Reported measurements

compound & method & standard entropy [J/(mol K)] \\
\hline
Te (α, 298 K) & experiment & 49.221 \\
W (cubic) & experiment & 33 \\
Ag2SO4 (orthorhombic, 298 K) & experiment & 200 \\
Mg (P63/mmc, hcp, 293 K) & experiment & 32.6 \\
Sb4O6 (solid I, 298 K) & experiment & 246 \\
Sc (hexagonal) & experiment & 35 \\
Cr (from free-energy function at 298.15 K, 298.15 K) & experiment & 23.8 \\
HgBr2 (298 K) & experiment & 172 \\
Li3N & experiment & 63 \\
Mn3O4 (298 K) & experiment & 155.98 \\
WO2 (monoclinic, 298 K) & experiment & 50.6 \\
BaCl2(H2O)2 (P21/c, 298 K) & experiment & 203 \\